compound & method & density [g/cm³] \\
\hline
MgAl2O4 (Fd-3m, spinel, natural mineral, specific gravity) & experiment & 3.6 \\
U (tetragonal, high-temperature phase) & experiment & 18.11 \\